Values from experiment

AgCl was studied experimentally, and its electron mass equals 0.399 m_e. CdSe (weighted average over directions) was studied experimentally, and its electron mass equals 0.13 m_e.